Measured properties

Experiment gives Fe a work function of 4.36 eV.
Experiments find that Ag has a work function of 4.33 eV.
Experiment gives Re (relatively uncertain value) a work function of 4.96 eV.
Experiments find that LaS (1700 K) has a work function of 4.15 eV.
Experiments find that Bi has a work function of 4.24 eV.
Experiment gives Mo ((110) face, bcc) a work function of 5.1 eV.
Experiments find that Pd ((111) face, clean surface before Ag deposition) has a work function of 5.44 eV.
Experiment gives V (approximate) a work function of 4.11 eV.
Experiment gives Ga (Cmce, α-Ga) a work function of 4.35 eV.
Experiment gives Ag (mean of several measurements) a work function of 4.28 eV.
Experiment gives W ((112) face, clean surface) a work function of 4.76 eV.
Experiment gives Cr2B (extrapolated to 0 K from linear high-temperature dependence) a work function of 2.46 eV.